- Al2O3 (film, approximate, thin dielectric film): static permittivity (measured) 10
- Al2O3 (film, grown by atomic layer deposition): static permittivity (measured) 8
- BeO (P63mc, wurtzite): static permittivity (measured) 6.7
- Sm0.9Y0.1TiNbO6 (ceramic, microwave frequency): static permittivity (measured) 43